- W ((211) face, binding energy of single W adatom, for W, 20 K): heat of adsorption (experimental) 7 eV
- W ((110) face, assuming monolayer capacity N1 = 6e14, for Xe): heat of adsorption (experimental) 0.399 eV